compound	unit cell (measured)
Cs2ZrCl6 (J1_1 (K2PtCl6 type))	a = 10.41 Å
Ca2SiO4 (larnite, monoclinic)	a = 5.48 Å, b = 6.76 Å, c = 9.28 Å
Rb2NaVF6 (Fm-3m, powder, elpasolite)	a = 8.468 Å
Sr(Fe0.5U0.5)O3 ((NH4)3FeF6 type)	a = 8.11 Å
EuBi2S4 (orthorhombic)	a = 11.22 Å, b = 14.06 Å
SmOI (P4/nmm, PbFCl type)	a = 4.012 Å
AuAl2 (Fm-3m, fluorite)	a = 5.998 Å
Cu6Fe2SnS8 (mawsonite, tetragonal)	a = 7.603 Å